Measurements on Er (close packed hexagonal, 298 to 773 K) yield a linear thermal expansion coefficient of 10.5 10⁻⁶/K. Measurements on W (4 K) yield a linear thermal expansion coefficient of 0.0004 10⁻⁶/K. Measurements on CaF2 (293 K) yield a linear thermal expansion coefficient of 18 10⁻⁶/K. By experiment, one obtains for Al2O3 (sapphire, 298 K) a linear thermal expansion coefficient of 5.3 10⁻⁶/K.